Values from experiment

compound	density (measured) [g/cm³]
Fe2TiO4 (Fd-3m, ulvospinel)	4.78
NiSb2 (Pnnm, marcasite, 298 K)	8.01
Cu (technically pure)	8.9
Be2BO3(OH) (hambergite)	2.37
VO2 (rutile)	4.67
Ni0.4Cu0.2Zn0.4Fe2O4 (Fd-3m, powder, spinel, X-ray density)	5.3622
Al2Si4O10(OH)2 (pyrophyllite, specific gravity of mineral)	2.84
Na12Mg7(SO4)13(H2O)15 (R-3, löweite, measured specific gravity)	2.36
Al (99.5% purity, 293 K)	2.7
As (rhombohedral, 293 K)	5.73
TlAg2Au3Sb10S10 (criddleite, measured on synthetic material)	6.86
UB4	9.37